Experimental results

According to lab measurements, As2S3 (298 K) has an electron mobility of 1 cm²/(V s).
In the laboratory, InAs (F-43m, 1e+17 carriers per cm³, zincblende, approximate, doping about 1e17 cm-3, 77 K) shows an electron mobility of 35000 cm²/(V s).
According to lab measurements, GaN (bulk) has an electron mobility of 900 cm²/(V s).
In the laboratory, Ga2O3 (C2/m, film, 2e+17 carriers per cm³, β, Sn-doped, MOCVD on (010) Ga2O3) shows an electron mobility of 100 cm²/(V s).
According to lab measurements, Se (amorphous, trap-limited drift mobility, drift, 293 K) has an electron mobility of 0.007 cm²/(V s).
In the laboratory, InP (300 K) shows an electron mobility of 5370 cm²/(V s).
According to lab measurements, GaAs (film, 1.9e+14 carriers per cm³, n-type MOVPE epilayer, undoped, 77 K) has an electron mobility of 99000 cm²/(V s).
According to lab measurements, Bi2Te3 (film, 1e+20 carriers per cm³, n-type, (00l)-oriented film, in the basal plane, 298 K) has an electron mobility of 52 cm²/(V s).